compound & method & refractive index \\
\hline
GaN (at 500 nm, β, cubic, 298 K) & experiment & 2.3 \\
ZnFe2(SO4)4(H2O)14 (at 589 nm, lishizhenite, least principal value) & experiment & 1.5 \\
ZnAl2O4 (at 589 nm, gahnite, natural mineral) & experiment & 1.8 \\
InSb (F-43m, at 28000 nm, zincblende) & experiment & 3.7 \\